composition	volume thermal expansion coefficient (experimental) [10⁻⁶/K]
Sr0.5Sn2(PO4)3 (powder, NZP type, 298 to 1273 K)	16.88
Al2O3 (1300 K)	29.6
ZrSiO4 (zircon, 292 to 1293 K)	12.3
PH4I (90 to 194 K)	160
S (orthorhombic, 298 K)	180
Lu2W3O12 (473 to 1073 K)	-18.6
CaF2 (Fm-3m, fluorite)	62
LiCl (mean over range, 194 to 273 K)	122